Task: give the experimental result for Li1.22Ag0.78ZnSnS4 (orthorhombic).
Answer: density 3.797 g/cm³

Q: What density has been measured for VO?
A: 5.758 g/cm³.

Task: give the experimental result for Be2(OH)BO3 (orthorhombic).
Answer: density 2.35 g/cm³

Task: give the experimental result for CeSi.
Answer: density 5.694 g/cm³